Measured properties

Ba | experimental | cohesive energy 183 kJ/mol
Nd (0 K) | experimental | cohesive energy 328 kJ/mol
Dy (enthalpy of atomisation at 298.15 K, 298.15 K) | experimental | cohesive energy 290.4 kJ/mol
Tm (enthalpy of atomization at 298 K, 298 K) | experimental | cohesive energy 232.2 kJ/mol